[measured] Si ((100) wafer, 532 um thick, along [100]): Young's modulus = 129.65 GPa